Experimental results

composition & method & magnetic order \\
\hline
UO2 (type I) & experiment & antiferromagnetic \\
Ho (P63/mmc, hcp, below 20 K; antiferromagnetic from 20 to 133 K) & experiment & ferromagnetic \\
LiMnPO4 & experiment & antiferromagnetic \\
Sr2.5Ca11.5Cu24O41 (chain Cu spins) & experiment & antiferromagnetic \\